Values from experiment

compound & method & bond length [Å] \\
\hline
La1.8Sr0.2CuO4 (I4/mmm, four short in-plane bonds, for Cu-O) & experiment & 1.9 \\
CaMgSiO4 (Pnma, olivine, mean of M(1) octahedron, for Mg-O) & experiment & 2.1 \\
Ba1.14Mo8O16 (triclinic, Mo(2)-O(7), regular clusters, for Mo-O) & experiment & 2 \\
MnSe2 (Pa-3, pyrite, for Mn-Se, 298 K) & experiment & 2.7 \\
Hf2S (anti-2H NbS2 type, for Hf-S) & experiment & 2.6 \\
Po (Pm-3m, simple cubic, for Po-Po, 298 K) & experiment & 3.4 \\
ZnSb (Pbca, for Sb-Sb) & experiment & 2.8 \\
Ag3PO4 (for Ag-O) & experiment & 2.3 \\
Ca(UO2)2(PO4)2(H2O)6 (meta-autunite, shorter uranyl bond, for U-O) & experiment & 1.8 \\
K2Cr2O7 (P-1, terminal O, average, for Cr-O) & experiment & 1.6 \\
WOCl4 (I4, body-centered tetragonal, long W-O bond in chain, for W-O) & experiment & 2.2 \\
Na2Cu(PO3)4 (equatorial Cu-O in elongated CuO6 octahedron, for Cu-O) & experiment & 1.9 \\
Fe (α, bcc, for Fe-Fe, 293 K) & experiment & 2.5 \\
EuGdCuTe3 (Pnma, average over coordination polyhedron, for Gd-Te) & experiment & 3.1 \\
W0.64N (P63/mmc, δ_H^III, for W-N) & experiment & 2.1 \\
Pb2O(SO4) (C2/m, lanarkite, shortest Pb-O, for Pb-O) & experiment & 2.3 \\
Al2O3 (R-3c, corundum, mean over the six bonds of the octahedral site, for Al-O) & experiment & 1.9 \\
VO (for V-O) & experiment & 2 \\
PdTe (NiAs type, for Pd-Te) & experiment & 2.8 \\
Hf (A3, for Hf-Hf, 293 K) & experiment & 3.1 \\
H2O2 (solid, for O-H) & experiment & 0.99 \\
BiVO4 (pucherite, shortest of several Bi-O distances, for Bi-O) & experiment & 2.2 \\
Ar (P63/mmc, hcp, metastable phase, for Ar-Ar) & experiment & 3.7 \\
Al2BeO4 (Pnma, olivine type, T-O(1) bond, shortest in tetrahedron, for Be-O) & experiment & 1.6 \\